Reported measurements

[lab-measured] PbSe (Fm-3m, NaCl type, density-of-states, 300 K): hole mass = 0.34 m_e
[lab-measured] Ge (average over orientations, heavy holes, 4 K): hole mass = 0.32 m_e
[lab-measured] CdS (P63mc, wurtzite, A valence band, in the basal plane): hole mass = 0.7 m_e
[lab-measured] PbTe (Fm-3m, halite, band curvature mass, L valleys, transverse, 298 K): hole mass = 0.02 m_e
[lab-measured] InSb (1e+14 carriers per cm³, along [110], 10 to 65 K): hole mass = 0.42 m_e
[lab-measured] InSb (average over warped surface, light holes): hole mass = 0.016 m_e
[lab-measured] ZnSb (orthorhombic): hole mass = 0.53 m_e
[lab-measured] Ge (p-type, cyclotron mass from fit to angular dependence, heavy holes, 4 K): hole mass = 0.3 m_e
[lab-measured] InSb (F-43m, zincblende, averaged, heavy holes): hole mass = 0.42 m_e
[lab-measured] CdS (P63mc, wurtzite, in the basal plane): hole mass = 0.7 m_e
[lab-measured] Bi2Te3 (density-of-states, p-type): hole mass = 0.51 m_e
[lab-measured] GaP (F-43m, zincblende, along [100], light holes, 300 K): hole mass = 0.17 m_e